Measurements on Sc1.99Bi0.01O3 (powder, cubic, O 1s, lattice oxygen component, for O) yield a core-level binding energy of 529.6 eV.
By experiment, one obtains for FeS (2p, species in wear transfer film, C 1s at 284.8 eV, for S) a core-level binding energy of 161.6 eV.
Measurements on Al2O3 (2p, charge referenced to adventitious C 1s at 284.9 eV, for Al) yield a core-level binding energy of 74.1 eV.
By experiment, one obtains for Na (2p3/2, for Na) a core-level binding energy of 31 eV.
By experiment, one obtains for Tb (4p1/2, for Tb) a core-level binding energy of 311 eV.
By experiment, one obtains for TiO2 (O 1s, average of database entries, for O) a core-level binding energy of 530.2 eV.
Measurements on La0.8K0.2MnO3 (powder, La 3d5/2, for La) yield a core-level binding energy of 833.8 eV.
Measurements on CuP2 (2p3/2, for P) yield a core-level binding energy of 129.6 eV.
Measurements on CuSbS2 (chalcostibite, 2p3/2, first S site doublet (S1), thermally treated sample, after surface cleaning, for S) yield a core-level binding energy of 161.33 eV.
Measurements on Pt (5s, for Pt) yield a core-level binding energy of 101 eV.
Measurements on CuInS2 (film, 3d5/2, etched film, for In) yield a core-level binding energy of 444.8 eV.
Measurements on SnO2 (film, Sn 3d5/2, C 1s reference at 285 eV, for Sn) yield a core-level binding energy of 487.7 eV.
Measurements on Ti (3s, for Ti) yield a core-level binding energy of 58.7 eV.
Measurements on LiNi0.75Co0.15Mn0.1O2 (R-3m, 2p3/2, Ni2+ component, for Ni) yield a core-level binding energy of 853.5 eV.
By experiment, one obtains for Si (2p, Si substrate under oxide film, for Si) a core-level binding energy of 99.3 eV.
By experiment, one obtains for GaN (P63mc, film, wurtzite, 3d, p-type (Mg-doped), cleaved a-plane surface, relative to Fermi level, for Ga) a core-level binding energy of 18.4 eV.
By experiment, one obtains for MoS2 (monolayer, 2H, 3d5/2, for Mo) a core-level binding energy of 229.7 eV.
Measurements on SiN1.35 (amorphous, film, N 1s peak maximum, hydrogenated film, referenced to Ar 2p3/2 set at 242 eV, for N) yield a core-level binding energy of 398 eV.
By experiment, one obtains for K2SiO3 (amorphous, O 1s, bridging oxygen, glass, for O) a core-level binding energy of 531.86 eV.
By experiment, one obtains for CdS (powder, hexagonal, 2p3/2, for S) a core-level binding energy of 161.49 eV.
Measurements on FePO4 (2p3/2 peak maximum; sample contains water of crystallization, for Fe) yield a core-level binding energy of 712.2 eV.
Measurements on BaTi0.96Co0.04O3 (Pm-3m, ceramic, cubic, 2p, lower-energy main peak, for Ti) yield a core-level binding energy of 457.67 eV.
By experiment, one obtains for Ag (polycrystal, 3d5/2, energy-scale calibration reference, clean foil, for Ag) a core-level binding energy of 368.3 eV.
By experiment, one obtains for ZnO (Zn 2p3/2, component in corrosion layer on steel, for Zn) a core-level binding energy of 1022.2 eV.